Values from experiment

| composition | linear thermal expansion coefficient [10⁻⁶/K], measured |
|---|---|
| MgO (Fm-3m, rock salt) | 10.5 |
| Rh (473 K) | 9 |
| Cr2O3 (along c) | 6.1 |
| Rh (600 K) | 9.84 |
| Ca (273 to 294 K) | 21.6 |
| MoSi2 (ceramic, 291 to 1255 K) | 9.18 |
| ScAlO3 (perovskite, along a, 293 to 973 K) | 10 |
| Be3Al2Si6O18 (P6/mcc, beryl, along c, 273 K) | -1.52 |
| Pd (mean from room temperature to an upper limit between 100 and 390 C) | 12 |
| W (approximate rounded value) | 5 |
| Al2O3 (ceramic, typical pure alumina cutting tool, 298 K) | 7 |
| ZrN (cubic, 298 to 1273 K) | 6.5 |
| TiC (293 to 973 K) | 7.39 |
| Ti (P63/mmc, α, hexagonal close-packed, in the basal plane, 298 to 673 K) | 10.1 |
| ZnAl2O4 (ceramic) | 8.7 |
| NaAlSi3O8 (albite, along b) | 4 |
| Be3Al2Si6O18 (P6/mcc, beryl, in the basal plane, 293 to 473 K) | 3 |
| Y3Al5O12 (Yb-doped laser crystal) | 7.5 |
| Zr (P63/mmc, polycrystal, hcp, 600 K) | 7.1 |
| Al2O3 (polycrystal, average of many reported values, 300 to 1588 K) | 9.4 |
| Se (273 to 373 K) | 37 |
| TiO2 (P42/mnm, rutile, in the basal plane, 290.5 K) | 7.192 |
| RbCl (300 K) | 32.8 |
| BN (ceramic, graphite-like, hot-pressed, parallel to pressing direction, 294 to 1255 K) | 7.51 |